Laboratory data

As measured, C (Fd-3m, diamond, donor, approximate, for nitrogen A aggregate (nearest-neighbour N pair)) is found to have a defect level above the valence band of 1.5 eV. As measured, GaP (acceptor, for Cd) is found to have a defect level above the valence band of 0.095 eV. As measured, Si (shallow acceptor, for Ga) is found to have a defect level above the valence band of 0.077 eV. Si (donor, configuration 2, metastable at room temperature, for Fe-Al pair) was studied experimentally, and its defect level above the valence band equals 0.13 eV. Ge (double acceptor, second level, doubly ionized Zn2-, for Zn) was studied experimentally, and its defect level above the valence band equals 0.09 eV. As measured, Si (donor, interstitial, for Mo) is found to have a defect level above the valence band of 0.28 eV. As measured, Si (donor, <111> pair, for Fe-Al pair) is found to have a defect level above the valence band of 0.2 eV. SiC (acceptor, thermal activation energy at low concentration, for Sc) was studied experimentally, and its defect level above the valence band equals 0.5 eV.